| formula | static permittivity, measured |
|---|---|
| AgInTe2 (in the basal plane) | 8.1 |
| GaAs (F-43m, zincblende, 300 K) | 12 |
| SrBi5.6Nd2.4Ti7O27 (ceramic, microwave) | 104 |
| KH2PO4 (constant stress, in the basal plane) | 42 |
| SrTiO3 (no applied bias field, 4.4 K) | 20000 |
| LiTaO3 (at 100 kHz, in the basal plane, 298 K) | 53 |
| Sr(Mg0.3333Nb0.6667)O3 (ceramic, Mn-doped, at 10.3 GHz) | 33 |
| Ba4.5Sm5Nd3YTi18O54 (ceramic, at about 3 GHz, 298 K) | 81 |
| BeO (ceramic, at 1 MHz, 293 K) | 6.4 |
| Pb0.98(Zr0.52Ti0.48Nb0.024)O3 (ceramic, poled, eps33 at constant stress) | 1700 |
| CdS (P63mc, wurtzite, in the basal plane, 298 K) | 8.8 |
| KNbO3 (mm2, eps33, unclamped, along c) | 44 |
| CdS (clamped; hexagonal, class 6mm, in the basal plane) | 9 |
| RbCl (300 K) | 4.9 |
| Hg2Cl2 (at 100 MHz, 293 K) | 9.4 |
| BN (polycrystal, hexagonal, pyrolytic, in the basal plane, 300 K) | 7 |
| KH2PO4 (I-42d, tetragonal, at 2 MHz) | 31 |
| KF (Fm-3m, NaCl structure, 200 K) | 5.4 |
| BaTiO3 (tetragonal perovskite (4mm), along c) | 135 |
| NaCl (Fm-3m, NaCl structure, 350 K) | 6 |
| InAs (listed only as dielectric constant) | 14 |
| BaTi(BO3)2 (ceramic, microwave frequency) | 12 |
| Be3Al2Si6O18 (beryl, slowly varying field, along c) | 6.2 |
| BeO (ceramic, at 1 MHz, 99.5% sintered) | 6.8 |
| Sr0.25Ba0.75Nb2O6 (tetragonal, small-signal, along c, 298 K) | 118 |
| (Mg0.95Zn0.05)2TiO4 (ceramic, microwave frequency) | 15 |
| Mg2SiO4 (forsterite, orthorhombic) | 6.2 |
| La0.9Sr0.1Al0.9Ti0.1O3 (ceramic, at 10 GHz) | 25 |
| LiNbO3 (clamped, congruent, undoped, in the basal plane, 298 K) | 62 |
| Ta2O5 (film, anodically formed oxide, 300 K) | 25 |
| BaTiO3 (ceramic, 0.05 wt% Ho additive, at 1 kHz, 300 K) | 1180 |
| ZrO2 (film, 12.5 nm ALD film in W/ZrO2/In2O3 stack, annealed in N2) | 28 |